[experimental] Ca0.2Li0.34Nd0.38La0.04TiO3 (ceramic, microwave frequency): static permittivity = 133
[experimental] Sr3ZnTa2O9 (ceramic, perovskite, microwave, about 7 GHz): static permittivity = 28
[experimental] Ca0.28125Sr0.01875Li0.35Sm0.35TiO3 (ceramic, microwave frequency): static permittivity = 118.28
[experimental] HfO2 (P21/c, monoclinic baddeleyite, approximate value): static permittivity = 15
[experimental] Ca0.65La0.28Ce0.07Ti0.65Al0.35O3 (ceramic, microwave): static permittivity = 42.7
[experimental] SiC (at microwave frequency): static permittivity = 10.4
[experimental] LiNbO3 (trigonal, clamped (constant strain), along c): static permittivity = 29
[experimental] GaAs (for longitudinal-wave transducer element): static permittivity = 12.5
[experimental] SrTiO3 (amorphous, film, approximate, as-deposited 50 nm ALD film): static permittivity = 10
[experimental] ZnS (eps11, unclamped, at 10 kHz, 298 K): static permittivity = 8.37
[experimental] LiBr: static permittivity = 13.2
[experimental] BaTiO3 (ceramic, perovskite, tetragonal, free (constant stress), poled, along poling direction): static permittivity = 1700
[experimental] SmCo0.5Ti0.5O3 (ceramic, microwave frequency): static permittivity = 26
[experimental] HoFeO3 (real part, at submillimetre wavelengths (100-1000 GHz), near AF-mode AFMR, along b, 300 K): static permittivity = 22.8
[experimental] Ba3La4Ti6O21 (ceramic, microwave frequency): static permittivity = 56.6
[experimental] SrTiO3 (4 K): static permittivity = 18000